Researchers measured CuFe2O4 (tetragonal spinel, slow cooled, 298 K) and found that its saturation magnetisation is 0.17 T.

When Co (P63/mmc, hcp, 293 K) is measured, the saturation magnetisation is 1.79 T.

Researchers measured Ni0.790Fe0.187Mo0.023 (nominal composition) and found that its saturation magnetisation is 0.85 T.

Researchers measured Fe3O4 (spinel, 298 K) and found that its saturation magnetisation is 0.6 T.